{"formula": "MnCo2O4 (spinel, 298 to 1073 K)", "source": "experimental", "linear thermal expansion coefficient [10⁻⁶/K]": 9.7}
{"formula": "BeAl2O4 (alexandrite, lightly Cr-doped, along c)", "source": "experimental", "linear thermal expansion coefficient [10⁻⁶/K]": 7}
{"formula": "Y3AlFe4O12 (200 K)", "source": "experimental", "linear thermal expansion coefficient [10⁻⁶/K]": 6.3}
{"formula": "CaAl2Si2O8 (ceramic, anorthite, 95 to 97% pure, 298 to 373 K)", "source": "experimental", "linear thermal expansion coefficient [10⁻⁶/K]": 3.5}
{"formula": "Y2W3O12 (powder, orthorhombic, along c, 293 to 1073 K)", "source": "experimental", "linear thermal expansion coefficient [10⁻⁶/K]": -7.62}
{"formula": "Ti3SiC2 (312 MAX phase, along a)", "source": "experimental", "linear thermal expansion coefficient [10⁻⁶/K]": 8.4}
{"formula": "LaCrO3 (ceramic, 298 to 1273 K)", "source": "experimental", "linear thermal expansion coefficient [10⁻⁶/K]": 8}
{"formula": "Y2W3O12 (along b, 473 to 1173 K)", "source": "experimental", "linear thermal expansion coefficient [10⁻⁶/K]": -3.42}
{"formula": "Cr2GeC (211 MAX phase, along a)", "source": "experimental", "linear thermal expansion coefficient [10⁻⁶/K]": 14.3}
{"formula": "Ag0.81In0.14Cd0.05 (15 mass% In, 5 mass% Cd, 473 K)", "source": "experimental", "linear thermal expansion coefficient [10⁻⁶/K]": 22.5}
{"formula": "(ZrO2)0.98(Y2O3)0.02 (P42/nmc, tetragonal, along c, 298 to 1073 K)", "source": "experimental", "linear thermal expansion coefficient [10⁻⁶/K]": 13.03}
{"formula": "Tm (P63/mmc, hcp)", "source": "experimental", "linear thermal expansion coefficient [10⁻⁶/K]": 13.3}
{"formula": "Ca2Al2FeSi3O12(OH) (epidote, along b, 298 K)", "source": "experimental", "linear thermal expansion coefficient [10⁻⁶/K]": 8.62}
{"formula": "SiO2 (polycrystal, quartz, 293 to 573 K)", "source": "experimental", "linear thermal expansion coefficient [10⁻⁶/K]": 13.2}
{"formula": "ZnS", "source": "experimental", "linear thermal expansion coefficient [10⁻⁶/K]": 6.8}
{"formula": "Al2SiO5 (kyanite, mean from 25 C to 600 or 800 C (source inconsistent), along c)", "source": "experimental", "linear thermal expansion coefficient [10⁻⁶/K]": 10.61}
{"formula": "U (orthorhombic, along a, 293 K)", "source": "experimental", "linear thermal expansion coefficient [10⁻⁶/K]": 23}
{"formula": "CdS", "source": "experimental", "linear thermal expansion coefficient [10⁻⁶/K]": 6}
{"formula": "Nb (at STP)", "source": "experimental", "linear thermal expansion coefficient [10⁻⁶/K]": 7}
{"formula": "La0.9Sr0.1Ga0.9Ni0.1O3 (perovskite, 573 to 973 K)", "source": "experimental", "linear thermal expansion coefficient [10⁻⁶/K]": 12.4}
{"formula": "TiO2 (brookite, natural sample, along b, 298 to 898 K)", "source": "experimental", "linear thermal expansion coefficient [10⁻⁶/K]": 7}
{"formula": "Ba3Gd3Co2Fe2Cu2O18 (double perovskite, oxygen-deficient (O6-delta), low-temperature range, 373 to 623 K)", "source": "experimental", "linear thermal expansion coefficient [10⁻⁶/K]": 13.6}
{"formula": "SiO2 (amorphous, film, thermal oxide)", "source": "experimental", "linear thermal expansion coefficient [10⁻⁶/K]": 0.8}
{"formula": "Al (mean over 0 to 100 °C, 273.15 to 373.15 K)", "source": "experimental", "linear thermal expansion coefficient [10⁻⁶/K]": 23.1}
{"formula": "Mg (polycrystal, 98.5% pure powder, sintered and extruded)", "source": "experimental", "linear thermal expansion coefficient [10⁻⁶/K]": 28.2}
{"formula": "Au (298 K)", "source": "experimental", "linear thermal expansion coefficient [10⁻⁶/K]": 13.9}
{"formula": "MnCr2O4 (spinel)", "source": "experimental", "linear thermal expansion coefficient [10⁻⁶/K]": 9.34}
{"formula": "Pb (Fm-3m, fcc, 298 K)", "source": "experimental", "linear thermal expansion coefficient [10⁻⁶/K]": 28.3}
{"formula": "Nb4AlC3 (polycrystal, 413 MAX phase)", "source": "experimental", "linear thermal expansion coefficient [10⁻⁶/K]": 6.7}
{"formula": "C (Fd-3m, diamond, 84.8 to 194.1 K)", "source": "experimental", "linear thermal expansion coefficient [10⁻⁶/K]": 0.18}
{"formula": "SiO2 (amorphous, fused, 293 to 1173 K)", "source": "experimental", "linear thermal expansion coefficient [10⁻⁶/K]": 0.5}
{"formula": "Mo (Im-3m, bcc, 273 to 773 K)", "source": "experimental", "linear thermal expansion coefficient [10⁻⁶/K]": 5.7}